formula	unit cell (experimental)
Be(BH4)2 (I41cd, tetragonal, 298 K)	a = 13.62 Å, c = 9.1 Å
Al16B6Si2O37 (boralsilite, c-unique monoclinic setting, gamma 91.96 deg)	a = 15.079 Å, b = 14.767 Å, c = 5.574 Å
Sr(Ga0.5Os0.5)O3 (Fm-3m, (NH4)3FeF6 type)	a = 7.82 Å
La2CuO4 (I4/mmm, tetragonal K2NiF4 type)	a = 3.778 Å, c = 13.093 Å
Cs2ZrBr6 (Fm-3m, K2PtCl6 type)	a = 10.91 Å
NiI2 (R-3m, CdCl2 type)	a = 3.927 Å
Au5Cd8 (I-43m, gamma-brass type (D8_2))	a = 9.998 Å
NaNiF3 (perovskite)	a = 5.361 Å, b = 5.524 Å, c = 7.688 Å